Laboratory data

As measured, Co0.3Zn0.7Fe2O4 (Fd-3m, spinel, 0 K) is found to have a saturation moment per atom of 0.7 μB. Mn3O4 (body-centred tetragonal, 0 K) was studied experimentally, and its saturation moment per atom equals 0.26 μB. As measured, Au4Mn (I4/m, Ni4Mo type) is found to have a saturation moment per atom of 0.83 μB. As measured, Ni0.8031Rh0.1969 (from spontaneous magnetization) is found to have a saturation moment per atom of 0.47 μB. Fe0.93Ru0.07 (extrapolated to 0 K) was studied experimentally, and its saturation moment per atom equals 2.2 μB. UGe2 (orthorhombic, along a) was studied experimentally, and its saturation moment per atom equals 0.47 μB. EuO (crystals with Curie temperature 69.4 K) was studied experimentally, and its saturation moment per atom equals 3.5 μB. As measured, UGaIr (P-62m, polycrystal, Fe2P type, spontaneous moment, 4.2 K) is found to have a saturation moment per atom of 0.33 μB. As measured, Y2Co12.4Si1.6B (295 K) is found to have a saturation moment per atom of 0.61 μB. As measured, Pr1.105Fe4B4 (magnetisation in 1.8 T, 4.2 K) is found to have a saturation moment per atom of 0.17 μB. ErFe0.925Co0.925V0.15H3.6 (Fd-3m, MgCu2 type, at 6 T, 3 K) was studied experimentally, and its saturation moment per atom equals 0.77 μB. As measured, HgCr2Se4 (Fd-3m, spinel) is found to have a saturation moment per atom of 0.8 μB. Fe0.919Pt0.081 (0 K) was studied experimentally, and its saturation moment per atom equals 2.4 μB. Ni0.9069Al0.0931 (extrapolated to 0 K, 0 K) was studied experimentally, and its saturation moment per atom equals 0.34 μB. NiMnF6 (R-3, LiSbF6 type, 4.2 K) was studied experimentally, and its saturation moment per atom equals 0.57 μB. NdOs2 (P63/mmc, C14) was studied experimentally, and its saturation moment per atom equals 0.45 μB. As measured, Co2B (printed per 3d atom) is found to have a saturation moment per atom of 0.51 μB. As measured, NdFeSi (P4/nmm, PbFCl type) is found to have a saturation moment per atom of 0.47 μB. As measured, Nd2Fe17H2.4 (R-3m, polycrystal, Th2Zn17 type, at 20 C, not low temperature, 293 K) is found to have a saturation moment per atom of 1.4 μB. Ba2Zn2Fe28O46 (X-type) was studied experimentally, and its saturation moment per atom equals 0.7 μB. Co2VGa (Fm-3m, L2_1 Heusler) was studied experimentally, and its saturation moment per atom equals 0.48 μB. As measured, Ni0.75Pt0.25 is found to have a saturation moment per atom of 0.44 μB. CoFe2O4 was studied experimentally, and its saturation moment per atom equals 0.56 μB. ZrZn2 (Fd-3m, MgCu2 type) was studied experimentally, and its saturation moment per atom equals 0.053 μB. Pr2Co13Mn4 (293 K) was studied experimentally, and its saturation moment per atom equals 1 μB. As measured, CuFe2O4 (Fd-3m, inverse spinel) is found to have a saturation moment per atom of 0.19 μB. As measured, CuCr2S4 (Fd-3m, spinel, 4.5 K) is found to have a saturation moment per atom of 0.66 μB. As measured, MnSi (spontaneous moment from magnetization) is found to have a saturation moment per atom of 0.2 μB. As measured, Gd (low-temperature saturation in applied field, 0 K) is found to have a saturation moment per atom of 7.5 μB. As measured, Zn0.96Co0.04O (P63mc, film, wurtzite, as-grown epitaxial film with oxygen vacancies, approximate, ferromagnetism lost on oxygen annealing) is found to have a saturation moment per atom of 0.0088 μB. Rh2CoSn (in 7 kOe, 77 K) was studied experimentally, and its saturation moment per atom equals 0.41 μB. GdCo3 was studied experimentally, and its saturation moment per atom equals 0.55 μB.